Reported measurements

composition, source, Curie temperature [K]
Fe3O4 (bulk), experimental, 858
"Fe (film, 2 monolayers epitaxial on W(110), perpendicular order)", experimental, 450
Y2Fe17, experimental, 310
"MnAs (film, free film)", experimental, 311